Values from experiment

In the laboratory, AlF3(H2O)3.5 (mean over temperature range, 288 to 326 K) shows a heat capacity of 50 cal/(mol K).